- NdFeO3 (Pnma, Fe sublattice ordering, weak ferromagnetism from canting): Néel temperature (measured) 690 K
- Ce (P63/mmc, polycrystal, β (dhcp)): Néel temperature (measured) 12.7 K
- YBa2Cu3O6.35: Néel temperature (measured) 300 K
- MnPt (P4/mmm, tetragonal): Néel temperature (measured) 970 K